Os (273 K) | measured | resistivity 8.1 μΩ cm
Li (295 K) | measured | resistivity 9.4 μΩ cm